Values from experiment

compound	zone-centre LO phonon (measured) [cm⁻¹]
NaCl (Fm-3m, NaCl structure, 298 K)	260
PbS (cubic)	223
KBr (Fm-3m, NaCl structure)	168
In0.3Ga0.7As (film, GaAs-like mode, carbon-doped p-type, x approximately 0.3, 298 K)	282
InN (P63mc, film, wurtzite, E1, heteroepitaxial, residual stress)	593
CdS (A1, extraordinary ray, along c)	306
GaN (P63mc, wurtzite, A1 (E parallel to c))	744
BaF2 (Fm-3m, fluorite, 298 K)	326
PbSe	135
GaAs (cubic)	292
InN (F-43m, zincblende)	586
CdSe (P63mc, wurtzite, A1, along c, 298 K)	211